Researchers measured Cr3P (I-4, tetragonal) and found that its density is 6.2 g/cm³. Researchers measured AlCl3 and found that its density is 2.5 g/cm³. When Co is measured, the density is 9 g/cm³. When UO2 (cubic, 293 K) is measured, the density is 11 g/cm³. Researchers measured RbBr (Fm-3m, NaCl type) and found that its density is 3.4 g/cm³. When GaK(SO4)2(H2O)12 (Pa-3, alum) is measured, the density is 1.9 g/cm³. When Ba2SnO4 (I4/mmm, powder, experimental, nanocrystalline powder) is measured, the density is 6.4 g/cm³. Researchers measured SiO2 (tridymite M, hexagonal, theoretical density) and found that its density is 2.3 g/cm³. When Al(NO3)3(H2O)9 (monoclinic, calculated from X-ray cell) is measured, the density is 1.7 g/cm³. Researchers measured Fe0.879Si0.121 (polycrystal, Fe-6.5 wt% Si, rapidly quenched) and found that its density is 7.5 g/cm³. When Cu8.78Ag4.58Hg1.04S8 (balkanite, calculated from X-ray cell) is measured, the density is 6.4 g/cm³. Researchers measured LuPO4 (Ce-activated) and found that its density is 6.5 g/cm³. When AgAuTe4 (P2/c, sylvanite, calculated from lattice constants) is measured, the density is 8.2 g/cm³. When B2H6 (90 K) is measured, the density is 0.58 g/cm³. Researchers measured HgS and found that its density is 8.2 g/cm³. Researchers measured CuGaGeS4 (tetragonal, calculated from lattice parameters) and found that its density is 3.9 g/cm³. Researchers measured (NH4)2HPO4 (P21/c, phosphammite, measured specific gravity) and found that its density is 1.6 g/cm³. Researchers measured La2Zr2O7 (ceramic, pyrochlore, theoretical density from XRD cell) and found that its density is 6.1 g/cm³. When MnWO4 (monoclinic, 298 K) is measured, the density is 7.2 g/cm³. When CaBr2 (298 K) is measured, the density is 3.4 g/cm³. When Mg2SiO4 (Imma, β (wadsleyite), 298 K) is measured, the density is 3.5 g/cm³. When Ni56Pd24P20 (amorphous) is measured, the density is 9.1 g/cm³. When ScBr3 (293 K) is measured, the density is 3.9 g/cm³. Researchers measured MoCl4 (P-31c, α) and found that its density is 3.2 g/cm³.